Experimental results

Researchers measured ZnO (hexagonal) and found that its Debye temperature is 416 K.
Researchers measured YBa2Cu3O6.9 (ceramic, orthorhombic) and found that its Debye temperature is 330 K.
When Bi (calorimetric) is measured, the Debye temperature is 117 K.
Researchers measured Cd (low-temperature limit, calorimetric, 0 K) and found that its Debye temperature is 215 K.
Researchers measured C (Fd-3m, diamond, approximate value) and found that its Debye temperature is 2200 K.
Researchers measured Cd (mostly from low-temperature calorimetry) and found that its Debye temperature is 209 K.
Researchers measured TiC (calorimetric) and found that its Debye temperature is 860 K.
Researchers measured Sc (calorimetric) and found that its Debye temperature is 345 K.